Experimental results

When Pb(Mg0.3333Nb0.6667)0.67Ti0.33O3 (rhombohedral perovskite, 3m, single-domain, principal axes of 3m, 298 K) is measured, the piezoelectric coefficient d31 is -90 pC/N. When BaTiO3 (tetragonal perovskite, single-domain, 298 K) is measured, the piezoelectric coefficient d31 is -35 pC/N. When Ba0.95Ca0.05TiO3 (ceramic, poled, 97 wt% BaTiO3 - 3 wt% CaTiO3) is measured, the piezoelectric coefficient d31 is -53 pC/N. When Ba2TiSi2O8 (fresnoite, tetragonal) is measured, the piezoelectric coefficient d31 is 5.1 pC/N. Researchers measured BaTiO3 (ceramic, tetragonal perovskite, polarized ceramic, 298 K) and found that its piezoelectric coefficient d31 is -56 pC/N. Researchers measured PbTiO3 (ceramic, 298 K) and found that its piezoelectric coefficient d31 is -6.1 pC/N. Researchers measured Gd2(MoO4)3 and found that its piezoelectric coefficient d31 is 1.5 pC/N. When Ag3AsS3 (R3c, proustite) is measured, the piezoelectric coefficient d31 is -14 pC/N. When BaTiO3 (ceramic, poled ceramic, at ultrasonic frequency, 298 K) is measured, the piezoelectric coefficient d31 is -78 pC/N. Researchers measured PbTiO3 (tetragonal perovskite, 298 K) and found that its piezoelectric coefficient d31 is -27 pC/N. When Pb0.988(Ti0.48Zr0.52)0.976Nb0.024O3 (ceramic) is measured, the piezoelectric coefficient d31 is -171 pC/N. Researchers measured PbTiO3 and found that its piezoelectric coefficient d31 is -26 pC/N. Researchers measured PbTiO3 and found that its piezoelectric coefficient d31 is -7.4 pC/N.